Values from experiment

formula & method & magnetic anisotropy constant [MJ/m³] \\
\hline
Pr2Fe14B (P42/mnm, 280 K) & experiment & 6.1 \\
Y2Fe17N3 & experiment & -1.1 \\
Ni50.7Mn26.1Ga23.1 (10M martensite) & experiment & 0.194 \\
CoFe2O4 (Fd-3m, spinel, K1, 298 K) & experiment & 0.2 \\